Values from experiment

Tb (P63/mmc, α, along c, 298 K) by measurement -> resistivity 102 μΩ cm
Mo0.819Re0.181 (293 K) by measurement -> resistivity 15 μΩ cm
Mo54Ru36B10 (amorphous) by measurement -> resistivity 130 μΩ cm
TiNbAlC (300 K) by measurement -> resistivity 78 μΩ cm
Co (hexagonal, 293 K) by measurement -> resistivity 6.2 μΩ cm
UBe13 (ceramic, sintered, 300.75 K) by measurement -> resistivity 113 μΩ cm
Ag (293 K) by measurement -> resistivity 1.6 μΩ cm
Cu0.508Au0.492 (25 wt% Cu, 400 K) by measurement -> resistivity 15 μΩ cm